Reported measurements

composition, source, linear thermal expansion coefficient [10⁻⁶/K]
"HfMo2O8 (powder, monoclinic (β), along a)", lab-measured, 1.3
UAl3 (500 K), lab-measured, 15.5
"Fe2O3 (α, 298 to 1273 K)", lab-measured, 12.31
Cr2O3 (possibly elevated), lab-measured, 7.3
Co (273 to 373 K), lab-measured, 13.4
"SiC (ceramic, commercial grade SC-201, 313 to 673 K)", lab-measured, 3.6
"U (along c, 298 to 598 K)", lab-measured, 23.9
"CaMoO4 (I41/a, powder, scheelite, in the basal plane, 303 K)", lab-measured, 7.67
"Cu (commercially pure, approximate, 293 to 373 K)", lab-measured, 16
Si3N4 (293 to 1273 K), lab-measured, 2.75
"Y0.99Nd0.01VO4 (I41/amd, zircon, Nd-doped, nominally 1 at%, along a)", lab-measured, 4.43
"SrB2Si2O8 (powder, pekovite, along b, 1173 K)", lab-measured, 9.4
"H2O (P63/mmc, ice Ih, one third of volume expansion, 273 K)", lab-measured, 53
Mg (273 to 373 K), lab-measured, 25.8
"KNO3 (II, tensor component alpha11, 93 to 293 K)", lab-measured, 136
"HfB2 (P6/mmm, AlB2 type, 298 to 1273 K)", lab-measured, 5.5
"YAlO3 (orthorhombic perovskite, along b)", lab-measured, 11.7
"Mg (polycrystal, extruded, 99.9% purity)", lab-measured, 28.02
"SiO2 (amorphous, 193 to 273 K)", lab-measured, 0.22
"Ru (along a, 293 K)", lab-measured, 5.7
"ZnSe (polycrystal, vapor deposited, 773 K)", lab-measured, 7.6
"TiO2 (polycrystal, 293 to 873 K)", lab-measured, 7.8
"C (graphite, along c, 1000 K)", lab-measured, 30
"ThO2 (ceramic, 298 to 1773 K)", lab-measured, 11.7
"La0.99Ba0.01Nb0.99Al0.01O4 (C2/c, monoclinic fergusonite-type, average below the monoclinic-tetragonal transition; slightly oxygen-deficient (O4-delta))", lab-measured, 10.3
"RbHSO4 (along a, 300 K)", lab-measured, 60
"SiC (ceramic, hot pressed, approximate)", lab-measured, 4
"YB12 (Fm-3m, UB12 type, 298 to 873 K)", lab-measured, 6.6
"Al2(MoO4)3 (orthorhombic Sc2(WO4)3 type, along a, 523 to 923 K)", lab-measured, -0.94
"Cr2AlC (polycrystal, 211 MAX phase)", lab-measured, 12.8
"Cr7C3 (trigonal, 298 K)", lab-measured, 10
SrF2 (200 K), lab-measured, 15.6